Measured properties

- BiF3: density (experimental) 8.75 g/cm³
- NH4SCN (286 K): density (experimental) 1.31 g/cm³
- Na0.5Bi0.5TiO3 (R3c, ceramic, rhombohedral perovskite, X-ray density): density (experimental) 6.01 g/cm³
- CrO3 (orthorhombic): density (experimental) 2.8 g/cm³
- (NPF2)4 (293 K): density (experimental) 2.239 g/cm³
- Mg3P2 (Ia-3, D5_3 type): density (experimental) 2.055 g/cm³
- FeS2 (pyrite, natural, 298 K): density (experimental) 4.915 g/cm³
- FeAl2O4 (hercinite): density (experimental) 4.258 g/cm³
- Ca3Mn(CO3)(SO4)(OH)6(H2O)12 (jouravskite): density (experimental) 1.95 g/cm³
- Nd6NiGe2S14 (hexagonal, calculated from X-ray cell): density (experimental) 4.977 g/cm³
- Fe2B (I4/mcm, CuAl2 type): density (experimental) 7.43 g/cm³
- CaV2O6(H2O)4 (rossite): density (experimental) 2.45 g/cm³